In the laboratory, Al2O3 (298 K) shows a formation enthalpy of -394.5 kcal/mol.
In the laboratory, MnTe (298 K) shows a formation enthalpy of -26.6 kcal/mol.
According to lab measurements, LiOH (PbO type, 298 K) has a formation enthalpy of -116.5 kcal/mol.
According to lab measurements, TiP (298 K) has a formation enthalpy of -63.4 kcal/mol.